Experimental results

In the laboratory, Nb0.10Zr0.90 (polycrystal, for Nb, 1473 to 1773 K) shows an activation energy of diffusion of 230 kJ/mol.